Values from experiment

composition, source, saturation moment per atom [μB]
"Fe (amorphous, 4.2 K)", measured, 1.2
Fe3O4 (ferrite), measured, 0.586
"CoCr0.325Ga0.675 (quenched, 0 K)", measured, 0.445
"Mn5Ge2 (κ, low-temperature phase, N-type ferrimagnet, compensation point 395 K, 100 K)", measured, 0.14
Co (derived from saturation magnetisation), measured, 1.72
La2Co14B (4.2 K), measured, 1.14
"Mn1.155Fe1.845O4.0789 (ceramic, extrapolated to 0 K from 77-293 K, 0 K)", measured, 0.562
SmNi4B (5 K), measured, 0.025
"Nd(Co0.78Fe0.22)9Si2 (I41/amd, polycrystal, BaCd11-derived tetragonal, 300 K)", measured, 0.8617
"MnCr2S3.5Se0.5 (spinel, extrapolated to zero field, 1.5 K)", measured, 0.457
"Ni0.9804Al0.0196 (extrapolated to 0 K, 0 K)", measured, 0.54
"Sr1.95Na0.02FeMoO6 (I4/m, polycrystal, double perovskite, tetragonal I4/m, 83.57% Fe/Mo order, Na content by ICP, 5 K)", measured, 0.282